Laboratory data

According to lab measurements, Li3PO4 (γ) has a unit cell of a = 10.49 Å, b = 6.12 Å, c = 4.927 Å. According to lab measurements, PbO(H2O) (orthorhombic) has a unit cell of a = 14.08 Å, b = 5.71 Å, c = 8.7 Å. In the laboratory, (CuO)6Cu2O (I41/amd) shows a unit cell of a = 5.84 Å, c = 9.9 Å. In the laboratory, Cd2Nb2O7 (Fd-3m, pyrochlore) shows a unit cell of a = 10.372 Å. According to lab measurements, BaY0.5U0.5O3 (Fm-3m, (NH4)3FeF6 type) has a unit cell of a = 8.69 Å. In the laboratory, Cs2Mo6S6 (P63/m, powder, Tl2Mo6Se6 type) shows a unit cell of a = 9.27 Å, c = 4.419 Å. In the laboratory, LiGaO2 (orthorhombic) shows a unit cell of a = 5.406 Å, b = 6.379 Å, c = 5.013 Å. According to lab measurements, Tl2U4O11 (powder, tetragonal) has a unit cell of a = 9.741 Å, c = 19.922 Å.